compound & method & formation enthalpy [kJ/mol] \\
\hline
GeSb2Te4 & experiment & -92 \\
Co(NH3)6Cl3 & experiment & -1175.7 \\